Experimental results

In the laboratory, GaN (P63mc, wurtzite, E1 (E perpendicular to c)) shows a zone-centre LO phonon of 746 cm⁻¹.

According to lab measurements, ZnS has a zone-centre LO phonon of 351 cm⁻¹.